(Na0.16K0.76Ba0.05)(Mg2.98Fe0.01Ti0.01)(Si2.95Al1.05)O10(F1.3(OH)0.7) (C2/m, phlogopite) by measurement -> bulk modulus 50 GPa